As measured, BaTiO3 (ceramic, perovskite) is found to have a static permittivity of 1700. As measured, KGaGe3O8 (ceramic, at microwave frequency) is found to have a static permittivity of 6.2. As measured, Mg5Ta4O15 (ceramic, at microwave frequency) is found to have a static permittivity of 11. CuNb2O6 (ceramic, at microwave frequencies) was studied experimentally, and its static permittivity equals 17.1. BeO (ceramic, at 1 MHz, 99.5% pure, 298 K) was studied experimentally, and its static permittivity equals 6.4. Bi24Fe2O39 (film, sputtered on platinized silicon, annealed at 450 °C or below) was studied experimentally, and its static permittivity equals 113. As measured, LiTaO3 (along c) is found to have a static permittivity of 40. As measured, SiO2 (amorphous, microwave substrate) is found to have a static permittivity of 3.78. CdS (along c, 300 K) was studied experimentally, and its static permittivity equals 10.2. As measured, La4NdCrTi3O15 (ceramic, at 4.7 GHz) is found to have a static permittivity of 35.6. As measured, Pb(In0.12Mg0.14Nb0.4Ti0.34)O3 (clamped (constant strain), eps33) is found to have a static permittivity of 1000. SiO2 (amorphous, approximate, microwave substrate) was studied experimentally, and its static permittivity equals 3.8. As measured, BaLa4Ti4O15 (ceramic, hexagonal perovskite-like layer structure, at microwave frequency) is found to have a static permittivity of 44.4. As measured, Ba3Co0.7Zn0.3Nb2O9 (ceramic, at 6.5 GHz) is found to have a static permittivity of 34.5. Pb0.40Ca0.60(Ca0.33Nb0.67)O3 (ceramic, perovskite, microwave frequency, >94% dense) was studied experimentally, and its static permittivity equals 55.75. As measured, SnTe (298 K) is found to have a static permittivity of 1200. As measured, Si3N4 (amorphous, film, pyrolytic SiH4/NH3 film, deposited at 750-1100 C) is found to have a static permittivity of 6.34. Pb0.72La0.28Ti0.93O3 (film, 1 kHz-1 MHz, low field) was studied experimentally, and its static permittivity equals 1200. CaCuP2O7 (ceramic, microwave frequency) was studied experimentally, and its static permittivity equals 7.33. As measured, KBr (at 100 Hz to 10 GHz, 298 K) is found to have a static permittivity of 4.9. CaSO4(H2O)2 (gypsum, along a) was studied experimentally, and its static permittivity equals 5.1. As measured, MgF2 (along a) is found to have a static permittivity of 5.85. As measured, I2 (along b, 300 K) is found to have a static permittivity of 3. As measured, Dy2O3 (at 0.5 to 1.5 MHz, 293 K) is found to have a static permittivity of 12.1. Ca5(PO4)3F (fluorapatite, at 1 kHz, melt-grown, 5 wt% CaF2 deficient, along c) was studied experimentally, and its static permittivity equals 10.4. SrBi2Ta2O9 (film, layered perovskite) was studied experimentally, and its static permittivity equals 180. As measured, (Ni0.3333Ta0.6667)0.5Ti0.5O2 (ceramic, microwave frequency) is found to have a static permittivity of 58.3. As measured, Be3Al2Si6O18 (beryl, radio frequency, in the basal plane) is found to have a static permittivity of 6.59. CdS (P63mc, wurtzite, constant strain, along c) was studied experimentally, and its static permittivity equals 9.53. As measured, NdAlO3 (ceramic, at 10 GHz) is found to have a static permittivity of 22.3. As measured, Ba10Co0.25Ta7.9O30 (ceramic, at 3.78 GHz) is found to have a static permittivity of 30. As measured, Pb0.96Sr0.05(Zr0.52Ti0.46Sb0.02)O3 (ceramic, poled, eps33 at constant stress) is found to have a static permittivity of 1510.